Experimental results

Ca2Fe(PO4)2(H2O)4 (anapaite) | measured | unit cell a = 6.477 Å, b = 6.816 Å, c = 5.898 Å
Fe3C (orthorhombic) | measured | unit cell a = 4.52 Å, b = 5.07 Å, c = 6.74 Å
TiC (polycrystal, neutron irradiated, 10^18 n/cm2) | measured | unit cell a = 4.325 Å
Na8Al6Ge6O24(CO3)(H2O)2 (P31c, cancrinite-like) | measured | unit cell a = 12.913 Å, c = 10.493 Å
SmInAu2 (Fm-3m, Heusler type, cubic cell doubled relative to CsCl cell, 298 K) | measured | unit cell a = 6.973 Å
Na2Nd2Pb6(PO4)6Cl2 (P63/m, powder, apatite) | measured | unit cell a = 9.912 Å, c = 7.252 Å
AlO(OH) (diaspore, natural, about 1.6% SiO2 and 1.4% Fe2O3) | measured | unit cell a = 4.36 Å, b = 9.38 Å
NdMnO3 (orthorhombic) | measured | unit cell b = 5.829 Å
CaNiN (P42/mmc) | measured | unit cell a = 3.581 Å, c = 7.01 Å
NaSb (monoclinic) | measured | unit cell a = 6.8 Å, b = 6.34 Å, c = 12.48 Å
Ge (Fd-3m, powder, diamond) | measured | unit cell a = 5.654 Å
Ag1.5Cu0.5Se (fcc, 488 K) | measured | unit cell a = 6.107 Å
GeS (SnS type) | measured | unit cell a = 10.45 Å
Fe9S10 (pyrrhotite 7H) | measured | unit cell c = 40.15 Å
KNO3 (calcite type (NaNO3 structure), hexagonal cell, 608 K) | measured | unit cell a = 5.414 Å, c = 20.59 Å
Rb(UO2)(HSeO3)(SeO3) (P21/n setting) | measured | unit cell a = 8.417 Å, b = 10.258 Å, c = 9.854 Å
La0.75Sr0.25Co0.98Mn0.02O3 (R-3c, ceramic, rhombohedral perovskite, nominal composition, oxygen content 3-delta not determined) | measured | unit cell a = 5.401 Å, c = 13.297 Å
Fe2O3 (P213, maghemite (gamma), synthetic) | measured | unit cell a = 8.339 Å
Nb3Au (Pm-3n, A15) | measured | unit cell a = 5.205 Å
Cu2CdSnS4 (tetragonal) | measured | unit cell c = 10.86 Å
NiBe (Pm-3m, CsCl type (B2)) | measured | unit cell a = 2.608 Å
LiMn2O4 (Fd-3m, cubic spinel) | measured | unit cell a = 8.239 Å
Ni0.57Si0.43 (θ (hexagonal)) | measured | unit cell a = 3.802 Å, c = 4.863 Å
PtP2 (pyrite type) | measured | unit cell a = 5.694 Å
Gd3Fe5O12 (Ia-3d, powder, garnet, glycine/nitrate ratio 0.75) | measured | unit cell a = 12.467 Å
NpO2F2 (R-3m, UO2F2 type) | measured | unit cell a = 4.178 Å, c = 15.8 Å
Ba(Mg0.5U0.5)O3 (Fm-3m, (NH4)3FeF6 type) | measured | unit cell a = 8.381 Å
CeMg3 (cubic) | measured | unit cell a = 7.373 Å
NiSn (P63/mmc, NiAs type) | measured | unit cell a = 4.05 Å, c = 5.12 Å
Y3Ni0.5SnS7 (hexagonal) | measured | unit cell a = 9.596 Å, c = 6.196 Å
HgBa2CuO4 (P4/mmm, Hg-1201) | measured | unit cell c = 9.509 Å
RhS2 (Pa-3, pyrite) | measured | unit cell a = 5.607 Å